Laboratory data

When Fe (dilute 161Dy impurity implanted in iron, site of about 90% of Dy nuclei, for Dy, 77 K) is measured, the hyperfine field is 605 T. Researchers measured Fe3O4 (Fd-3m, magnetite, first of two components, for Fe, 295 K) and found that its hyperfine field is 49 T. When FePt (polycrystal, L1_0, phase in multiphase ribbon annealed at 700 C, for Fe, 298 K) is measured, the hyperfine field is 27.5 T. Researchers measured Fe (at positive muon trapped at monovacancy, electron-irradiated iron, field sign negative, zero applied field, for mu+, 140 K) and found that its hyperfine field is 0.956 T. When Fe3C (cementite, in coal char activated carbon, for Fe, 4.2 K) is measured, the hyperfine field is 25.3 T. Researchers measured FeI2 (well below Néel temperature, for Fe) and found that its hyperfine field is 7.4 T. Researchers measured Y3Fe27.4V1.6 (weighted average over Fe sites, for Fe, 4.2 K) and found that its hyperfine field is 26.3 T. When LuFe4B (6i site, for Fe, 77 K) is measured, the hyperfine field is 14.5 T. When GdCo2B2C (Gd site, for Gd, 4.2 K) is measured, the hyperfine field is 45.6 T. Researchers measured Fe (film, bcc, bulk-like component of 2 nm 57Fe layers in B/Fe/Ag multilayer, for Fe, 298 K) and found that its hyperfine field is 32.25 T. Researchers measured Fe (vacancy-associated 57Co/57Fe probe, after neutron irradiation at 30 K, for Fe) and found that its hyperfine field is 35 T. When La0.9Ca0.1FeO2.95 (octahedral site, for Fe, 295 K) is measured, the hyperfine field is 53.1 T. Researchers measured Eu0.94Mo6S6.61 (Chevrel phase, below 0.1 K, for Eu) and found that its hyperfine field is 27.3 T. When Gd2Co14B (8j2 site, for Co, 4.2 K) is measured, the hyperfine field is 11.09 T. When Fe3O4 (powder, magnetite, tetrahedral A site, natural magnetite in granite, for Fe, 298 K) is measured, the hyperfine field is 49.3 T. When CeCo3.6Fe0.4B (2c site, for Co, 4.2 K) is measured, the hyperfine field is 0.3 T.